Experimental results

composition	diffusion prefactor D0 (measured) [cm²/s]
Co0.9974Si0.0026 (for Co, 1465 to 1570 K)	0.17
Nb (for Nb)	1.1
Ag0.5Au0.5 (for Au, 903 to 1283 K)	0.21
Pu (δ, chemical diffusion, 2.5-6.5 at% Ga, for Ga, 673 to 807 K)	0.098
Sn (tetragonal, for Sn, in the basal plane, 423 to 496 K)	1.4
Fe (Im-3m, α, bcc, interstitial diffusion, for N)	0.003
Ge (for O, 1073 to 1173 K)	0.4
Si (for B)	2.4
Ni (Fm-3m, fcc, for H)	0.0045
Fe (γ, for Mo, 1323 to 1633 K)	0.036
InSb (for Cu, 473 to 773 K)	0.0009
Si (for As)	0.066